[experimental] Al2O3 (ceramic, density 3.8 g/cm3, 293 K): thermal conductivity = 29 W/(m K)
[experimental] K (solid at the melting point, 337 K): thermal conductivity = 98.5 W/(m K)